Reported measurements

## HfPd2 (I4/mmm, MoSi2 type)
Measured results
unit cell: a = 3.4 Å

## YTaO4 (powder, M' (monoclinic), doped with 5 mol% Eu3+ and Tb3+)
Measured results
unit cell: a = 5.3 Å, b = 5.46 Å, c = 5.11 Å